Experimental results

In the laboratory, YFe4Al8 (I4/mmm, CeMn4Al8 type (ordered ThMn12)) shows a unit cell of a = 8.72 Å, c = 5.04 Å. In the laboratory, HI (face-centred tetragonal, face-centred tetragonal cell, 82 K) shows a unit cell of a = 6.03 Å. In the laboratory, AgPb7Sb5S15 (chukotkaite, monoclinic) shows a unit cell of a = 4.058 Å, b = 35.95 Å, c = 19.221 Å. According to lab measurements, Nd1.11Fe4B4 (rare-earth sublattice subcell of composite structure, 298 K) has a unit cell of c = 3.502 Å. In the laboratory, Ag2HgI4 (E3_1) shows a unit cell of a = 6.35 Å. In the laboratory, ZnTiO3 (R3c, LiNbO3 type) shows a unit cell of a = 5.095 Å, c = 13.718 Å. According to lab measurements, CuTeO3(H2O) (graemite) has a unit cell of a = 6.805 Å, b = 25.613 Å, c = 5.78 Å. According to lab measurements, SrTaO2N (I4/mcm, powder, tetragonal perovskite) has a unit cell of a = 5.703 Å. In the laboratory, CsHgCl3 (Pm-3m, cubic perovskite type (E21)) shows a unit cell of a = 5.45 Å. According to lab measurements, Cu2HgSnS4 (tetragonal) has a unit cell of c = 10.882 Å. According to lab measurements, Na6Be2Al2Si16O39(OH)2(H2O)1.5 (P-3m1, leifite) has a unit cell of a = 14.352 Å, c = 4.852 Å. According to lab measurements, Ba23Ga8Sb2Se38 (orthorhombic) has a unit cell of a = 9.982 Å, b = 33.466 Å, c = 13.386 Å. In the laboratory, AgAlGe4S10 shows a unit cell of a = 6.798 Å, b = 38.416 Å, c = 6.812 Å. In the laboratory, Al2BeO4 (orthorhombic) shows a unit cell of a = 4.429 Å, b = 9.409 Å, c = 5.481 Å. In the laboratory, Cu2HgGeS4 (tetragonal, low-temperature modification) shows a unit cell of c = 10.542 Å. According to lab measurements, NaYSiO4 (hexagonal) has a unit cell of a = 10.81 Å, c = 8.82 Å. In the laboratory, KPrS2 (R-3m, α-NaFeO2 type) shows a unit cell of a = 4.185 Å, c = 21.75 Å. According to lab measurements, MgCO3(H2O)5 (lansfordite) has a unit cell of a = 12.51 Å, b = 7.57 Å, c = 7.35 Å. According to lab measurements, Fe0.8Al0.2 (powder, bcc, mechanically alloyed, nanocrystalline, approximate value, 298 K) has a unit cell of a = 2.91 Å. In the laboratory, PbSO4 (anglesite, orthorhombic) shows a unit cell of a = 6.959 Å. In the laboratory, Ca2Al(SiAlO7) (P-421m, gehlenite) shows a unit cell of a = 7.677 Å, c = 5.059 Å. According to lab measurements, ZnS (P63mc, 4H) has a unit cell of a = 3.806 Å, c = 12.44 Å. According to lab measurements, Na0.5Cd0.75PS3(H2O)1.88 has a unit cell of a = 6.578 Å, b = 10.013 Å, c = 12.875 Å. In the laboratory, K2Mo3O10(H2O)3 (orthorhombic) shows a unit cell of a = 13.72 Å, b = 7.66 Å, c = 12 Å.